{"formula": "Fe3O4 (Fd-3m, magnetite, printed as specific gravity)", "source": "lab-measured", "density [g/cm³]": 5.18}
{"formula": "MgCO3(H2O)3 (P21/c, nesquehonite)", "source": "lab-measured", "density [g/cm³]": 1.837}
{"formula": "MnB", "source": "lab-measured", "density [g/cm³]": 6.45}
{"formula": "Zn4(OH)2Si2O7(H2O) (hemimorphite)", "source": "lab-measured", "density [g/cm³]": 3.4}